NaBr (from cubic elastic compliance, 1/s11, along [100]) | experimental | Young's modulus 36 GPa
Si3N4 (ceramic, typical structural ceramic, 298 K) | experimental | Young's modulus 304 GPa
Mo | experimental | Young's modulus 343 GPa
CeFe3RuSb12 (Im-3, skutterudite, 99% dense, 298 K) | experimental | Young's modulus 133 GPa
Ni (polycrystal) | experimental | Young's modulus 220 GPa
Ba0.97Pb0.03TiO3 (ceramic, composition converted from 96:4 by mass) | experimental | Young's modulus 114 GPa
Cd (polycrystal, chill cast) | experimental | Young's modulus 55 GPa
Th (Fm-3m, fcc, 298 K) | experimental | Young's modulus 72 GPa
Mg (soft (annealed) state) | experimental | Young's modulus 44 GPa
W (fibre) | experimental | Young's modulus 407 GPa
Cu (polycrystal, random grain orientation) | experimental | Young's modulus 110 GPa
KBr | experimental | Young's modulus 18 GPa
Lu2O3 (Ia-3, cubic) | experimental | Young's modulus 180 GPa
Pt | experimental | Young's modulus 174 GPa
MgO (ceramic, 298 K) | experimental | Young's modulus 214 GPa
Cr0.415Al0.585N (Fm-3m, film, B1 cubic, sputtered nanostructured film) | experimental | Young's modulus 370 GPa